Laboratory data

Experiments find that ZnSe (Kodak Irtran 4) has a heat capacity of 48 J/(mol K).
Experiment gives Na2CO3 (monoclinic, 298 K) a heat capacity of 112 J/(mol K).
Experiment gives Mn (γ, 293 K) a heat capacity of 28 J/(mol K).
Experiments find that CaCO3 (calcite, 298 K) has a heat capacity of 82 J/(mol K).
Experiment gives Fe (average value) a heat capacity of 26 J/(mol K).
Experiments find that W (293 K) has a heat capacity of 26 J/(mol K).
Experiment gives CaSO4 (298 K) a heat capacity of 100 J/(mol K).
Experiments find that B10H14 (298 K) has a heat capacity of 218 J/(mol K).
Experiment gives Ta2H (on rising side of transition peak near 305 K, 297.12 K) a heat capacity of 85 J/(mol K).
Experiment gives Ni (labelled as constant-volume specific heat, 300 K) a heat capacity of 26 J/(mol K).
Experiment gives Cr2O3 (ceramic) a heat capacity of 111 J/(mol K).
Experiments find that Pt (average value for solid) has a heat capacity of 25 J/(mol K).
Experiments find that Mg1.8Fe0.2SiO4 (Pnma, olivine, 300 K) has a heat capacity of 120 J/(mol K).
Experiment gives Hf (273 K) a heat capacity of 25 J/(mol K).
Experiment gives Ag2Se (298 K) a heat capacity of 82 J/(mol K).
Experiment gives Y3Al5O12 (garnet, Er-doped) a heat capacity of 350 J/(mol K).